Laboratory data

## BeS (cubic, 298 K)
Experimental results
formation enthalpy: -233.5 kJ/mol

## CaWO4 (tetragonal)
Experimental results
formation enthalpy: -1641 kJ/mol

## Ti2O3 (298 K)
Experimental results
formation enthalpy: -1520 kJ/mol

## PbO (298 K)
Experimental results
formation enthalpy: -230 kJ/mol

## MoC (298.15 K)
Experimental results
formation enthalpy: -28.5 kJ/mol

## Li2SiO3 (298 K)
Experimental results
formation enthalpy: -1648.5 kJ/mol

## UO3 (orthorhombic, 298 K)
Experimental results
formation enthalpy: -1223.8 kJ/mol

## PrCl3(H2O)7 (triclinic)
Experimental results
formation enthalpy: -3184 kJ/mol

## NbCl3.13
Experimental results
formation enthalpy: -601 kJ/mol

## PbCO3 (orthorhombic, 298 K)
Experimental results
formation enthalpy: -699.1 kJ/mol

## P4O10
Experimental results
formation enthalpy: -3100.6 kJ/mol

## SiC (298 K)
Experimental results
formation enthalpy: -71.4 kJ/mol

## NiSe (298 K)
Experimental results
formation enthalpy: -74.9 kJ/mol

## PbBr2 (Pnma, 298 K)
Experimental results
formation enthalpy: -277.4 kJ/mol

## TiAl (298 K)
Experimental results
formation enthalpy: -72.8 kJ/mol

## FeF3 (R-3c, D0_12, 298 K)
Experimental results
formation enthalpy: -1041.8 kJ/mol

## Mg2SiO4 (γ, 298 K)
Experimental results
formation enthalpy: -2133 kJ/mol

## SeCl4 (monoclinic, 298 K)
Experimental results
formation enthalpy: -188.7 kJ/mol

## NaCl (from reaction enthalpies via Hess's law)
Experimental results
formation enthalpy: -411.15 kJ/mol

## CaAl2Si2O8 (anorthite, 298 K)
Experimental results
formation enthalpy: -4233.5 kJ/mol

## ZrB2 (298 K)
Experimental results
formation enthalpy: -322.59 kJ/mol

## Mg2CoH5
Experimental results
formation enthalpy: -215 kJ/mol

## PbSeO4 (298.15 K)
Experimental results
formation enthalpy: -609.6 kJ/mol

## Ti0.984O0.016 (α, 298 K)
Experimental results
formation enthalpy: -9.6 kJ/mol